Laboratory data

composition, source, melting point [K]
Mo, experimental, 2863
Ti3O5 (β), experimental, 2047
HfC, experimental, 4100
"ScCu (Pm-3m, B2)", experimental, 1399
Li2Se, experimental, 1575
GdB6 (incongruent), experimental, 2783
Cu2ZnSnSe4, experimental, 1074
"YLiF4 (I41/a, Nd-doped laser crystal)", experimental, 1103
P4S10, experimental, 561.15
BrTeOF5, experimental, 198
(UO2)Na2P2O7 (congruent), experimental, 1173
Ta, experimental, 3280
"Al2O3 (R-3c, sapphire)", experimental, 2315
KSCN, experimental, 451
GaCl2, experimental, 437
Ga2Te3, experimental, 1065
Cu3P (Cu3As type), experimental, 1295
Mg2SiO4 (forsterite), experimental, 2163
HgF2 (cubic), experimental, 918
Mn3O4 (cubic), experimental, 1837
ZnNa2P2O7, experimental, 1052
TaBr5, experimental, 543
"Al (Fm-3m, fcc)", experimental, 933.3
S, experimental, 392.2
HfC, experimental, 4175
"HfN (Fm-3m, rock-salt)", experimental, 3653.2
BeK(PO3)3 (incongruent), experimental, 1038
P4S7, experimental, 581.15
Ni2MnGa (B2'), experimental, 1382
NH4NO3 (solid), experimental, 442.8
InI, experimental, 638
"SrF2 (Fm-3m, fluorite, approximate)", experimental, 1723